Cu3ScS3 has a gap of around 1.86 eV. Hg3S2Cl2 has a 2.56 eV gap. Cu2HgGeS4 possesses a gap of 1.6 eV. PdSSe is characterized by a gap of approximately 0.65 eV.